Reported measurements

## FeOOH (I4/m, akaganeite (β), calculated from X-ray cell)
Experimental results
density: 3.555 g/cm³

## XeF2 (tetragonal, from unit cell)
Experimental results
density: 4.32 g/cm³

## Pt (specific gravity relative to water, 293 K)
Experimental results
density: 21.45 g/cm³

## Eu2O3 (cubic)
Experimental results
density: 7.28 g/cm³

## B (tetragonal)
Experimental results
density: 2.33 g/cm³

## KBrO3 (rhombohedral)
Experimental results
density: 3.32 g/cm³

## Er3Al5O12 (Ia-3d, garnet)
Experimental results
density: 6.43 g/cm³

## HgCl2 (orthorhombic, 298 K)
Experimental results
density: 5.44 g/cm³

## K2CrO4(Cr(OH)CrO4)2 (amorphous, amorphous powder, 287 K)
Experimental results
density: 2.28 g/cm³

## Al2SiO5
Experimental results
density: 3.145 g/cm³

## Al3Nb (I4/mmm, tetragonal)
Experimental results
density: 4.54 g/cm³

## Pb4Cu4Cl8O4(H2O)5 (cumengite, specific gravity)
Experimental results
density: 4.77 g/cm³

## XeF6 (solid)
Experimental results
density: 3.6 g/cm³

## ZnVSe2O7 (monoclinic, calculated from cell)
Experimental results
density: 4.131 g/cm³

## Gd2SiO5 (Ce-activated scintillator)
Experimental results
density: 6.71 g/cm³

## Fe2O3 (hematite, 298 K)
Experimental results
density: 5.275 g/cm³

## Zn (hcp, 293 K)
Experimental results
density: 7.12 g/cm³

## MgAl2O4 (300 K)
Experimental results
density: 3.576 g/cm³

## Se (red crystalline)
Experimental results
density: 4.5 g/cm³

## Mg2Si (300 K)
Experimental results
density: 2 g/cm³

## VB (orthorhombic, theoretical density)
Experimental results
density: 5.6 g/cm³

## Gd2O2S (ceramic, Tb-doped scintillator)
Experimental results
density: 7.3 g/cm³

## LiEu3O4 (Pnma, X-ray density)
Experimental results
density: 7.51 g/cm³

## Pr12Ga4Sb23 (orthorhombic, calculated from X-ray cell)
Experimental results
density: 7.236 g/cm³

## C (diamond, approximate, rounded value)
Experimental results
density: 3.5 g/cm³

## Co3Ta (Pm-3m, α, Cu3Au type, X-ray density, metastable phase)
Experimental results
density: 12.25 g/cm³

## Pb
Experimental results
density: 11.22 g/cm³

## Na3.14Ca2.86GaAs4 (hexagonal, X-ray density, 200 K)
Experimental results
density: 3.35 g/cm³

## SiO2 (amorphous, 300 K)
Experimental results
density: 2.27 g/cm³

## Cu3AsS4 (enargite, printed as specific gravity)
Experimental results
density: 4.4 g/cm³

## Dy
Experimental results
density: 8.553 g/cm³

## Al6Si2O13 (293 K)
Experimental results
density: 3.16 g/cm³